{"formula": "Ti0.92Mn0.08 (β, chemical interdiffusion, for Mn, 1103 to 1463 K)", "source": "experimental", "activation energy of diffusion [kJ/mol]": 147.4}